Experimental results

HgTe was studied experimentally, and its pressure derivative of the bulk modulus equals 3.